Q: What density has been measured for BaNa2Al4Si4O16 (Ibam, banalsite)?
A: 3.065 g/cm³.

Q: What density has been measured for Be2(PO4)(OH)(H2O)4 (moraesite)?
A: 1.8 g/cm³.

Q: What density has been measured for VBr3 (R-3, BiI3 type, 298 K)?
A: 4.2 g/cm³.

Q: What density has been measured for Al20Li20Mg10Sc20Ti30 (mechanically alloyed, pressed powder)?
A: 2.67 g/cm³.

Task: give the experimental result for MgO (periclase, 298 K).
Answer: density 3.584 g/cm³

Task: give the experimental result for BaS4(H2O)2 (given as specific gravity).
Answer: density 2.988 g/cm³

Task: give the experimental result for KClO4 (orthorhombic, 298 K).
Answer: density 2.52 g/cm³

Task: give the experimental result for B12S (contains up to 2% C).
Answer: density 2.4 g/cm³

Q: What density has been measured for Cu2S (chalcocite)?
A: 5.77 g/cm³.

Task: give the experimental result for Be (fibre).
Answer: density 1.82 g/cm³

Task: give the experimental result for TiC (cubic, theoretical density).
Answer: density 4.92 g/cm³

Q: What density has been measured for CaCO3 (R-3c, calcite)?
A: 2.72 g/cm³.

Q: What density has been measured for Lu (P63/mmc, hcp)?
A: 9.841 g/cm³.

Task: give the experimental result for Eu (Im-3m, bcc, 298 K).
Answer: density 5.259 g/cm³

Q: What density has been measured for CuI (marshite, cubic, specific gravity)?
A: 5.68 g/cm³.

Task: give the experimental result for PbTiO3.
Answer: density 7.9 g/cm³

Q: What density has been measured for Al(WO4)(OH)(H2O) (anthoinite)?
A: 4.84 g/cm³.

Q: What density has been measured for CaCO3 (Pnma, aragonite, calculated from X-ray cell)?
A: 2.93 g/cm³.

Q: What density has been measured for TeO2 (amorphous, film, sputtered in 20:80 O2:Ar, annealed at 300 C)?
A: 5.55 g/cm³.

Task: give the experimental result for Mn (β, 293 K).
Answer: density 7.2 g/cm³

Q: What density has been measured for Be3N2 (Mn2O3 type)?
A: 2.709 g/cm³.

Task: give the experimental result for Ca0.56Na0.44Al1.56Si2.44O8 (plagioclase feldspar, natural mineral).
Answer: density 2.69 g/cm³

Task: give the experimental result for WCl4 (288 to 298 K).
Answer: density 4.62 g/cm³

Q: What density has been measured for UO2Cl2 (orthorhombic)?
A: 5.43 g/cm³.

Q: What density has been measured for Pb2Ca6(SO4)2(OH)2(H2O)4Mn(Si3O9)2 (C2/m, roeblingite, calculated from X-ray cell)?
A: 3.44 g/cm³.

Q: What density has been measured for UO3 (orthorhombic)?
A: 7.29 g/cm³.

Q: What density has been measured for SiC (α, theoretical full density)?
A: 3.22 g/cm³.

Q: What density has been measured for MnO (Fm-3m, manganosite)?
A: 5.46 g/cm³.

Q: What density has been measured for Ca(OH)2 (portlandite)?
A: 2.244 g/cm³.

Task: give the experimental result for IrSn1.5S1.5 (skutterudite-type, 298 K).
Answer: density 8.42 g/cm³

Task: give the experimental result for Rb6C60 (Im-3, bcc).
Answer: density 2.66 g/cm³

Q: What density has been measured for Ca3Si(CO3)(SO4)(OH)6(H2O)12 (thaumasite, approximate specific gravity, natural mineral)?
A: 1.9 g/cm³.